{"formula": "YFe4P12 (Im-3, filled skutterudite, approximate)", "source": "measured", "superconducting temperature [K]": 7}
{"formula": "NbRuSi (TiFeSi type, oI36)", "source": "measured", "superconducting temperature [K]": 2.65}
{"formula": "Ba2YbCu3O7", "source": "measured", "superconducting temperature [K]": 90}
{"formula": "Bi2Sr2CaCu2O8 (ceramic, 2212, nominal composition, oxygen content not determined)", "source": "measured", "superconducting temperature [K]": 92}
{"formula": "ZrN (Fm-3m, B1)", "source": "measured", "superconducting temperature [K]": 9.8}
{"formula": "LaFePO", "source": "measured", "superconducting temperature [K]": 5}
{"formula": "ErRh4B4 (body-centred tetragonal)", "source": "measured", "superconducting temperature [K]": 7.8}
{"formula": "Na0.3CoO2(H2O)1.3 (sample aged 3 days, entropy-conserving construction)", "source": "measured", "superconducting temperature [K]": 4.52}